As measured, C (film, face-centered cubic γ-phase, formed by ion irradiation) is found to have a unit cell of a = 3.57 Å. As measured, Pb0.965La0.025Ti0.965Mn0.01O2.9525 (ceramic, tetragonal perovskite) is found to have a unit cell of a = 3.91 Å, c = 4.12 Å. As measured, K2Ca2Mg(SO4)4(H2O)2 (polyhalite) is found to have a unit cell of a = 6.96 Å, b = 6.97 Å, c = 8.97 Å. As measured, BaTi0.98Ge0.02O3 (P4mm, ceramic, tetragonal perovskite) is found to have a unit cell of a = 4 Å, c = 4.04 Å. NdB6 (cubic, CsCl type) was studied experimentally, and its unit cell equals a = 4.13 Å. Ni3Sn (P63/mmc, Ni3Sn type, low-temperature form) was studied experimentally, and its unit cell equals a = 5.29 Å. PuF3 (P-3c1, powder, LaF3 type, along a) was studied experimentally, and its unit cell equals a = 7.09 Å. As measured, HoInAu2 (Im-3m, powder, W type, disordered cubic subcell, annealed at 500 C) is found to have a unit cell of a = 3.44 Å. As measured, BiNi2BP2O10 is found to have a unit cell of a = 5.07 Å, b = 11.28 Å, c = 6.32 Å. La1.83Sr0.17CuO4 (ceramic, unirradiated) was studied experimentally, and its unit cell equals a = 3.77 Å, c = 13.25 Å. As measured, GdFeB4 (YCrB4 type, 298 K) is found to have a unit cell of a = 5.91 Å. As measured, LiLa(MoO4)2 (I41/a, H0_4 type) is found to have a unit cell of a = 5.32 Å, c = 11.69 Å. UN1.75 (Ia-3, Mn2O3 type) was studied experimentally, and its unit cell equals a = 10.58 Å. As measured, InN (P63mc, polycrystal, wurtzite, c-axis oriented) is found to have a unit cell of a = 3.54 Å, c = 5.7 Å. As measured, NiAl (ordered bcc) is found to have a unit cell of a = 2.88 Å. Nb0.308Rh0.692 (P-6m2, α6, VCo3 type) was studied experimentally, and its unit cell equals a = 5.48 Å, c = 13.4 Å.